Values from experiment

Task: give the experimental result for As8S9 (P2/c, alacranite, 20 g load).
Answer: Vickers hardness 69 kgf/mm²

Q: What Vickers hardness has been measured for Mo (polycrystal, microhardness, sheet rolled 80% then annealed 2 h at 1000 C)?
A: 207.82 kgf/mm².

Q: What Vickers hardness has been measured for Mo0.8424Os0.1576 (300 K)?
A: 555 kgf/mm².

Q: What Vickers hardness has been measured for Fe80B20 (amorphous)?
A: 1079 kgf/mm².

Task: give the experimental result for (MnO)0.253(ZnO)0.221(Fe2O3)0.526 (ceramic, hot-pressed).
Answer: Vickers hardness 650 kgf/mm²

Q: What Vickers hardness has been measured for GaP (F-43m, sphalerite, 50 g load, square pyramid)?
A: 940 kgf/mm².

Q: What Vickers hardness has been measured for TiN (Fm-3m, rocksalt, HV 0.03)?
A: 2300 kgf/mm².

Task: give the experimental result for Cr2O3 (rhombohedral).
Answer: Vickers hardness 2915 kgf/mm²

Task: give the experimental result for SiC (microhardness).
Answer: Vickers hardness 2900 kgf/mm²

Task: give the experimental result for ZrN (film, typical PVD coating).
Answer: Vickers hardness 2600 kgf/mm²

Q: What Vickers hardness has been measured for Si3N4 (P63/m, ceramic, β, sintered)?
A: 1460 kgf/mm².

Q: What Vickers hardness has been measured for Ni79.5Mo2.5Fe18 (Mo-Permalloy, nominal composition from wt%)?
A: 130 kgf/mm².

Q: What Vickers hardness has been measured for Ti0.5Nb0.5 (polycrystal, β, annealed 800 C, water quenched)?
A: 147 kgf/mm².

Task: give the experimental result for ZrSi2 (HV 0.10 (100 gf load)).
Answer: Vickers hardness 1025 kgf/mm²

Task: give the experimental result for FeB2 (microhardness of phase grains in Fe-B alloy).
Answer: Vickers hardness 2800 kgf/mm²

Task: give the experimental result for Pt0.899Ir0.101.
Answer: Vickers hardness 120 kgf/mm²

Task: give the experimental result for Mg17Al12 (523 K).
Answer: Vickers hardness 42 kgf/mm²

Q: What Vickers hardness has been measured for Ag (annealed)?
A: 22 kgf/mm².

Q: What Vickers hardness has been measured for Al (298 K)?
A: 25 kgf/mm².

Task: give the experimental result for Ca0.82Ce0.24Nb0.90Ta0.62Ti0.50O6 (Pnma, vigezzite, 50 g load).
Answer: Vickers hardness 396 kgf/mm²

Task: give the experimental result for Mo (annealed, 300 K).
Answer: Vickers hardness 170 kgf/mm²

Q: What Vickers hardness has been measured for Pu3Ge?
A: 360 kgf/mm².

Task: give the experimental result for TiC (50 kgf load).
Answer: Vickers hardness 3000 kgf/mm²

Task: give the experimental result for NaBrO3 ((100) face).
Answer: Vickers hardness 136 kgf/mm²